Researchers measured Ga0.086In0.914As (direct, n = 1e17 to 4e17 cm-3, optical absorption and luminescence, 77 K) and found that its band gap is 0.46 eV.